composition, source, density [g/cm³]
"Zr (hcp, 293 K)", measured, 6.51
"Gd (P63/mmc, hcp, 273 K)", measured, 7.96